{"formula": "Au (conductivity, high purity, 300 K)", "source": "experimental", "resistivity [μΩ cm]": 2.35}
{"formula": "Ni0.975Co0.025 (77 K)", "source": "experimental", "resistivity [μΩ cm]": 1.6}